Reported measurements

Experiment gives Ni (300 K) a thermal conductivity of 90.7 W/(m K).

Experiment gives Ru (P63/mmc, close-packed hexagonal, 273 to 373 K) a thermal conductivity of 105 W/(m K).

Experiment gives Sb2Te3 (8.9e+19 carriers per cm³, total, p-type, in the basal plane, 300 K) a thermal conductivity of 4.95 W/(m K).

Experiments find that CuInTe2 (chalcopyrite) has a thermal conductivity of 5.8 W/(m K).